formula, source, activation energy of diffusion [kJ/mol]
"Ce (δ, for Fe, 1005 to 1046 K)", measured, 32
"Pb (for Pb, 450 to 600 K)", measured, 102
"Fe (Im-3m, bcc, interstitial solute, for N)", measured, 76
"Fe (α, intragranular, 0.47% C, for C, 308 to 1073 K)", measured, 84